As measured, BeSe (ZnS type, to NaCl or NiAs type, coordination 4 to 6) is found to have a transition pressure of 56 GPa.